Laboratory data

When CdS (F-43m, zinc blende, for Cd-S) is measured, the bond length is 2.5 Å. When Sn3(PO4)2 (grand mean over phosphate tetrahedra, for P-O) is measured, the bond length is 1.5 Å.